BaTaO2N exhibits a band gap of 1.8 eV. What is the band gap of BaBi2Nb2O9? It is 3.3 eV.